{"formula": "Co2TiSn (Fm-3m, L2_1)", "source": "measured", "Curie-Weiss temperature [K]": 376}